Experimental results

In the laboratory, Si (double donor, 0/++ two-electron occupancy level, negative U, for thermal donor TD2 (oxygen-related)) shows a defect level below the conduction band of 0.22 eV.
In the laboratory, GaP (donor on P site, first of two bound electrons, thermal emission activation energy, for O) shows a defect level below the conduction band of 0.78 eV.
In the laboratory, Si (donor 0/+, interstitial, for Ti) shows a defect level below the conduction band of 0.28 eV.
According to lab measurements, Si (acceptor, (-/0), for VO complex (vacancy-oxygen)) has a defect level below the conduction band of 0.17 eV.
According to lab measurements, SiO2 (amorphous, film, electron trap (acceptor), peak of broad distribution, for O vacancy) has a defect level below the conduction band of 1 eV.
According to lab measurements, C (Fd-3m, diamond, donor, (111) growth surface, for P) has a defect level below the conduction band of 0.6 eV.
In the laboratory, Ge (donor, for Li, 300 K) shows a defect level below the conduction band of 0.009 eV.
In the laboratory, Si (double donor, singly ionized (+/2+), isolated substitutional, for Te) shows a defect level below the conduction band of 0.41 eV.
In the laboratory, Si (for Re) shows a defect level below the conduction band of 0.3 eV.
In the laboratory, Si (diamond, acceptor, electron-irradiated, for oxygen-vacancy complex) shows a defect level below the conduction band of 0.17 eV.
According to lab measurements, SiC (P63mc, 4H, EH6/7 level (IN9 peak), tentative assignment to C vacancy, Al-implanted and annealed at 1700 C, for C vacancy) has a defect level below the conduction band of 1.6 eV.
According to lab measurements, GaP (F-43m, zincblende, donor, Ga site, for Si) has a defect level below the conduction band of 0.085 eV.
According to lab measurements, ZrO2 (film, donor, nanocrystalline Sc-stabilised zirconia, for Sc-oxygen vacancy complex) has a defect level below the conduction band of 0.9 eV.
In the laboratory, CdTe (donor, substitutional, for In) shows a defect level below the conduction band of 0.01 eV.
In the laboratory, Si (double acceptor, upper of its two levels, for PtH2 complex) shows a defect level below the conduction band of 0.1 eV.
According to lab measurements, Si (Er-implanted O-rich material, for Er-O complex) has a defect level below the conduction band of 0.15 eV.
According to lab measurements, C (Fd-3m, diamond, donor, low doping, for P) has a defect level below the conduction band of 0.57 eV.
In the laboratory, C (Fd-3m, diamond, donor, approximate, for nitrogen A aggregate) shows a defect level below the conduction band of 4 eV.
According to lab measurements, Si (donor, ionization energy, for Bi) has a defect level below the conduction band of 0.071 eV.
According to lab measurements, SiC (P63mc, 6H, donor, V4+/V5+, p-type sample, approximate, for V) has a defect level below the conduction band of 1.35 eV.
According to lab measurements, Si (level E232, slow-diffusing, for Hf) has a defect level below the conduction band of 0.44 eV.
According to lab measurements, SiC (donor, for N) has a defect level below the conduction band of 0.07 eV.
According to lab measurements, Si (donor, neutral pair (0/+), for S pair) has a defect level below the conduction band of 0.19 eV.
In the laboratory, Si (double donor, neutral Te0, substitutional, diffused, for Te) shows a defect level below the conduction band of 0.1988 eV.